Laboratory data

| formula | band gap [eV], measured |
|---|---|
| InAs (direct, 300 K) | 0.36 |
| GaN (P63mc, film, wurtzite, direct, from band-edge emission peak, photoluminescence, 298 K) | 3.4 |
| CdTe (F-43m, zincblende, direct, approximate value) | 1.45 |
| AlAs (F-43m, zincblende, 300 K) | 2.14 |